When AgI is measured, the microindentation hardness is 7.3 kgf/mm².